## Na2Fe2Al(PO4)3 (wyllieite)
Lab-measured results
monoclinic angle β: 114.9 °

## Nb2O5 (R, 298 K)
Lab-measured results
monoclinic angle β: 90.75 °

## AlPO4(H2O)2 (metavariscite, monoclinic, axis setting with c shortest)
Lab-measured results
monoclinic angle β: 89.5 °

## ZnNH4PO4 (tridymite-like, monoclinic)
Lab-measured results
monoclinic angle β: 90.35 °

## Na2CuF4 (Na2CuF4 type)
Lab-measured results
monoclinic angle β: 87.5 °

## Yb3Ni19B10 (298 K)
Lab-measured results
monoclinic angle β: 91.23 °

## FeNa3Se3 (Na3FeS3 type)
Lab-measured results
monoclinic angle β: 90.5 °

## Fe2(MoO4)3 (monoclinic, 298 K)
Lab-measured results
monoclinic angle β: 125.27 °

## Ba2SnTe5 (monoclinic)
Lab-measured results
monoclinic angle β: 91.585 °

## Sm(OH)2Cl (1s monoclinic)
Lab-measured results
monoclinic angle β: 112.25 °

## Sr2YNbO6 (rock-salt-ordered double perovskite)
Lab-measured results
monoclinic angle β: 90.11 °

## H3PO4 (monoclinic)
Lab-measured results
monoclinic angle β: 95.2 °

## Ca2Mg5Si8O22F2 (fluor-tremolite, 293 K)
Lab-measured results
monoclinic angle β: 104.52 °

## MnAl2(SO4)4(H2O)22 (apjohnite)
Lab-measured results
monoclinic angle β: 100.3 °

## KGdP4O12 (α)
Lab-measured results
monoclinic angle β: 91.69 °

## Li2MnO3
Lab-measured results
monoclinic angle β: 109.4 °

## Mg(NO3)2(H2O)6 (nitromagnesite)
Lab-measured results
monoclinic angle β: 93 °

## KGd(WO4)2 (monoclinic)
Lab-measured results
monoclinic angle β: 94.43 °

## Se3S5 (gamma-sulfur type, monoclinic, approximate composition)
Lab-measured results
monoclinic angle β: 124.32 °

## PbWO4 (raspite)
Lab-measured results
monoclinic angle β: 107.55 °

## Eu2(OH)4SO4(H2O)2 (powder)
Lab-measured results
monoclinic angle β: 90.114 °

## Ca4Al4Si4O6(OH)24(H2O)3 (vertumnite)
Lab-measured results
monoclinic angle β: 119.7 °

## Li2Nb24O61 (monoclinic)
Lab-measured results
monoclinic angle β: 106.5 °

## Tl0.82V5S4.36Se3.64
Lab-measured results
monoclinic angle β: 104.88 °